| formula | linear thermal expansion coefficient [10⁻⁶/K], lab-measured |
|---|---|
| Tl (along c, 273 to 373 K) | 27.5 |
| NaCrSi2O6 (ureyite, along a, 297 to 873 K) | 5.9 |
| Np | 27.5 |
| SiO2 (quartz, mean coefficient, in the basal plane) | 14 |
| HfC (cubic, 298 to 1273 K) | 6.4 |
| LaSi2 (748 to 1173 K) | 8.1 |
| SiO2 (quartz, in the basal plane, 273 to 691 K) | 18.5 |
| ZnS (F-43m, zincblende, 293 K) | 6.4 |
| Cu (electrolytic copper, 273 to 373 K) | 16.8 |
| Ge (Fd-3m, diamond structure, 283 to 323 K) | 5.92 |
| Rh (273 to 313 K) | 8.41 |
| TiAl (polycrystal, γ, 1123 K) | 13 |
| ThSiO4 (β, monoclinic, along b, 873 K) | 6.9 |
| GaAs (800 K) | 7.4 |
| Na3.5Zr2Si2.5P0.5O12 (NaSICON, along a, 298 to 1263 K) | 2.54 |
| VN (4.5% porosity, 293 to 1373 K) | 8.1 |